Values from experiment

## SiC (P63mc, 6H, n-type, linear fit in T, with Co, 300 K)
Experimental results
Schottky barrier for electrons: 0.97 eV

## Si (n-type, no interlayer, with Ni)
Experimental results
Schottky barrier for electrons: 0.57 eV

## Si ((100) face, n-type, with YSi2)
Experimental results
Schottky barrier for electrons: 0.39 eV

## ZnO (5e+16 carriers per cm³, n-type, O2/He plasma-treated, gas added after ignition, with Au)
Experimental results
Schottky barrier for electrons: 0.6 eV

## Ge (with Au, 300 K)
Experimental results
Schottky barrier for electrons: 0.59 eV

## AgGaSe2 (effective, ideality factor 1.13, with Al)
Experimental results
Schottky barrier for electrons: 0.62 eV

## SiC (P63mc, 6H, n-type, contact deposited at 900 C, with WC)
Experimental results
Schottky barrier for electrons: 0.79 eV

## ZnO ((000-1) face, low defect density, remote oxygen plasma cleaned, ideality factor 1.30, with Au)
Experimental results
Schottky barrier for electrons: 0.48 eV

## Ge (n-type, with Ag)
Experimental results
Schottky barrier for electrons: 0.39 eV

## Si ((111) face, n-type, epitaxial silicide, interface contaminated with submonolayer carbon, approximate, lowered from clean value, with NiSi2)
Experimental results
Schottky barrier for electrons: 0.66 eV

## Si (n-type; average where reported values spread, with Os, 300 K)
Experimental results
Schottky barrier for electrons: 0.7 eV

## ZnSe (with Pd, 300 K)
Experimental results
Schottky barrier for electrons: 1.2 eV

## SiC (P63mc, (0001) face, 4H, n-type, contact annealed at 600 C, with W)
Experimental results
Schottky barrier for electrons: 1.1 eV

## CdSe (vacuum-cleaved surface, with Ag, 298 K)
Experimental results
Schottky barrier for electrons: 0.43 eV

## Si (lightly doped n-type, with Cr)
Experimental results
Schottky barrier for electrons: 0.6 eV

## SiC (n-type, highest reported value, with Cr, 300 K)
Experimental results
Schottky barrier for electrons: 1.2 eV

## GaAs (film, (100) face, epitaxial Al on As-stabilized MBE surface, with Al, 298 K)
Experimental results
Schottky barrier for electrons: 0.66 eV

## Si (n-type, with Os, 300 K)
Experimental results
Schottky barrier for electrons: 0.7 eV

## Si (before irradiation, at 500 kHz, with Au)
Experimental results
Schottky barrier for electrons: 0.89 eV

## ZnSe (with Ag, 300 K)
Experimental results
Schottky barrier for electrons: 1.2 eV

## Si (n-type, with Cu, 300 K)
Experimental results
Schottky barrier for electrons: 0.58 eV

## GaAs ((100) face, n-type, 7 A Se interlayer, with Mn)
Experimental results
Schottky barrier for electrons: 0.61 eV

## Si (n-type, amorphous alloy contact, as-sputtered, with Fe45W55)
Experimental results
Schottky barrier for electrons: 0.61 eV

## GaAs ((100) face, n-type, air-exposed surface, interface reacted (As-enriched), with Rh)
Experimental results
Schottky barrier for electrons: 0.9 eV

## Ge (with In, 300 K)
Experimental results
Schottky barrier for electrons: 0.64 eV

## Ga2O3 (C2/m, β, blade-shaped sidewall after metal-assisted chemical etching, oxygen-deficient surface (O/Ga 1.08), with Pt)
Experimental results
Schottky barrier for electrons: 1.1 eV

## In0.53Al0.47As (film, zero-bias barrier, epitaxial Al grown in situ by MBE, with Al, 250 to 400 K)
Experimental results
Schottky barrier for electrons: 0.56 eV

## Si (approximate, thin passivation layer at interface, with Au)
Experimental results
Schottky barrier for electrons: 0.8 eV

## Al2O3 (film, glow-discharge-grown oxide in Al-Al2O3-Al junction, lower-barrier interface, with Al)
Experimental results
Schottky barrier for electrons: 1.5 eV

## SrTiO3 (Nb-doped, 0.5 wt%, field-dependent permittivity included, with SrRuO3, 298 K)
Experimental results
Schottky barrier for electrons: 1.4 eV

## Ge (n-type, with Au)
Experimental results
Schottky barrier for electrons: 0.47 eV

## ZnS (vacuum cleaved, with Ti, 300 K)
Experimental results
Schottky barrier for electrons: 1.1 eV